Measured properties

Researchers measured ThS2 and found that its heat capacity is 70 J/(mol K).
Researchers measured Mg2SiO4 (Fd-3m, ringwoodite (γ), 298 K) and found that its heat capacity is 114 J/(mol K).
Researchers measured ZnF2 (α, 298.15 K) and found that its heat capacity is 66 J/(mol K).
Researchers measured V2O4 (300 K) and found that its heat capacity is 120 J/(mol K).